Mn0.37Si0.63 (293 K) by measurement -> heat capacity 22 J/(mol K)
Sn (I41/amd, β (white), 298 K) by measurement -> heat capacity 27 J/(mol K)
SiO2 (quartz, at 273 or 293 K) by measurement -> heat capacity 44 J/(mol K)
NiSO4(H2O)6 by measurement -> heat capacity 328 J/(mol K)
ZnS (polycrystal, cubic, CVD, hot isostatically pressed, multispectral grade) by measurement -> heat capacity 45 J/(mol K)
Ce by measurement -> heat capacity 25 J/(mol K)
Cu (single value tabulated for 0-600 C) by measurement -> heat capacity 24 J/(mol K)
Al (mean over 0 to 100 C, 273 to 373 K) by measurement -> heat capacity 26 J/(mol K)
SiC by measurement -> heat capacity 28 J/(mol K)
K (293 K) by measurement -> heat capacity 29 J/(mol K)
CaHPO4 (298 K) by measurement -> heat capacity 110 J/(mol K)
SiC (α (6H)) by measurement -> heat capacity 28 J/(mol K)
Sc (hcp, 293 K) by measurement -> heat capacity 24 J/(mol K)
Mg7Si2O8(OH)6 (phase A, 298 K) by measurement -> heat capacity 462 J/(mol K)
ZnSO4 (298 K) by measurement -> heat capacity 99 J/(mol K)
Ag3SbS3 (pyrargyrite, mean over 0-100 C, 273 to 373 K) by measurement -> heat capacity 172 J/(mol K)
W (298 K) by measurement -> heat capacity 24 J/(mol K)
ZrSiO4 (I41/amd, tetragonal, 298 K) by measurement -> heat capacity 99 J/(mol K)
HgO by measurement -> heat capacity 44 J/(mol K)
Hf (298 K) by measurement -> heat capacity 26 J/(mol K)
Li (298 K) by measurement -> heat capacity 25 J/(mol K)
Sn (grey, 291 K) by measurement -> heat capacity 25 J/(mol K)
S (yellow) by measurement -> heat capacity 24 J/(mol K)
Ag (298 K) by measurement -> heat capacity 24 J/(mol K)